[experimental] NiTi2 (fcc): melting point = 1015 °C
[experimental] ScN (Fm-3m, rocksalt): melting point = 2550 °C
[experimental] Al2TiO5 (ceramic, approximate, technical ceramic): melting point = 1860 °C
[experimental] Cs3TiCl6: melting point = 770 °C
[experimental] Sb2S3: melting point = 547 °C
[experimental] InCl3: melting point = 586 °C
[experimental] La2Be2O5 (monoclinic, Nd-doped laser crystal): melting point = 1361 °C
[experimental] RbCl (cubic): melting point = 715 °C